Measured properties

U (polycrystal, alpha, 533 K) was studied experimentally, and its thermal conductivity equals 28.9 W/(m K).
SrCl2 (ceramic, hot pressed with 3 vol% TiO2, corrected for TiO2 and radiation, 700.51 K) was studied experimentally, and its thermal conductivity equals 0.9044 W/(m K).
As measured, SiC (ceramic, density 2.9 g/cm3, not fully dense) is found to have a thermal conductivity of 81 W/(m K).
As measured, Cr (Im-3m, A2) is found to have a thermal conductivity of 90.3 W/(m K).
As measured, Bi2Te3 (in the basal plane) is found to have a thermal conductivity of 1.45 W/(m K).
AlN (ceramic) was studied experimentally, and its thermal conductivity equals 58.6 W/(m K).
BN (monolayer, hexagonal, in the basal plane, 298 K) was studied experimentally, and its thermal conductivity equals 751 W/(m K).
Cu (commercially pure, 293 K) was studied experimentally, and its thermal conductivity equals 397 W/(m K).
As measured, B (373 K) is found to have a thermal conductivity of 18.8 W/(m K).
AgCl (fcc, 221 K) was studied experimentally, and its thermal conductivity equals 1.3 W/(m K).
As measured, Al2O3 (ceramic, hot-pressed, 773 K) is found to have a thermal conductivity of 8 W/(m K).
As measured, Pt (highest-purity specimen, 600 K) is found to have a thermal conductivity of 72 W/(m K).